| Material | Band gap (eV) |
|---|---|
| RbPb2Nb3O10 | 2.6 |
| NbS2Cl2 | 1.89 |